Reported measurements

HfC (Fm-3m, B1 NaCl, 298 K) | lab-measured | bulk modulus 242 GPa
Pd (isothermal, 298 K) | lab-measured | bulk modulus 180.8 GPa
Na (isothermal, 80 K) | lab-measured | bulk modulus 7.29 GPa
Cu3Au (cubic, from single-crystal elastic constants, 300 K) | lab-measured | bulk modulus 151.8 GPa
BaTiO3 (tetragonal, Reuss value from single-crystal elastic constants, 298 K) | lab-measured | bulk modulus 168 GPa
Co (P63/mmc, hcp) | lab-measured | bulk modulus 180 GPa
In (isothermal, 298 K) | lab-measured | bulk modulus 38.897 GPa
NaF | lab-measured | bulk modulus 48.5 GPa